Values from experiment

According to lab measurements, BaCO3 (witherite, specific gravity) has a density of 4.3 g/cm³.
In the laboratory, Li2SO4(H2O) (specific gravity relative to water) shows a density of 2.02 g/cm³.